The bandgap is 0.28 eV for MnP₄ (C2/c) and 4.96 eV for Mg₃Pb₃TeP₂O₁₄.